Experimental results

formula	diffusion prefactor D0 (lab-measured) [cm²/s]
Pd (best fit to compiled data, alpha phase, small H concentration, for H)	0.0029